Measured properties

- K2S: melting point (measured) 912 °C
- SO3 (β): melting point (measured) 30.5 °C